Researchers measured Cu (fcc) and found that its elastic constant C11 is 168 GPa.
Researchers measured CoO (below Néel temperature, 110 K) and found that its elastic constant C11 is 307 GPa.
Researchers measured La3Ga5.5Nb0.5O14 (langasite type) and found that its elastic constant C11 is 192.99 GPa.
When Nb (bcc) is measured, the elastic constant C11 is 253 GPa.
When Na (298 K) is measured, the elastic constant C11 is 7.32 GPa.
When CdS is measured, the elastic constant C11 is 85.8 GPa.
Researchers measured KBr (298 K) and found that its elastic constant C11 is 34.68 GPa.
Researchers measured InAs and found that its elastic constant C11 is 84.4 GPa.
Researchers measured C (graphite, adiabatic, 298 K) and found that its elastic constant C11 is 1160 GPa.
Researchers measured CaF2 (Fm-3m, fluorite, adiabatic, 295.5 K) and found that its elastic constant C11 is 164.94 GPa.
When Mn2SiO4 (600 K) is measured, the elastic constant C11 is 247.8 GPa.
When AgBr (bromyrite, 299 K) is measured, the elastic constant C11 is 56.3 GPa.
Researchers measured Y3Al5O12 and found that its elastic constant C11 is 328.1 GPa.
Researchers measured Fe (Im-3m, bcc) and found that its elastic constant C11 is 240 GPa.
Researchers measured Pb (fcc, adiabatic, 293 K) and found that its elastic constant C11 is 48.3 GPa.
When CaF2 (fluorite, 298 K) is measured, the elastic constant C11 is 165 GPa.
When InAs is measured, the elastic constant C11 is 84.65 GPa.
Researchers measured SiO2 (quartz) and found that its elastic constant C11 is 83 GPa.
When HIO3 (α) is measured, the elastic constant C11 is 30.1 GPa.
Researchers measured NbO2 (293 K) and found that its elastic constant C11 is 433 GPa.
When Pb (298 K) is measured, the elastic constant C11 is 47 GPa.
When KF (295 K) is measured, the elastic constant C11 is 64.9 GPa.
Researchers measured W (cubic, 298 K) and found that its elastic constant C11 is 500 GPa.
When MgAl7O11.5 (Fd-3m, spinel, 298 K) is measured, the elastic constant C11 is 312 GPa.